Reported measurements

composition, source, resistivity [μΩ cm]
"Mg (P63/mmc, hcp, 293 K)", experimental, 4.38
"Ag (wrought metal, 293 K)", experimental, 1.59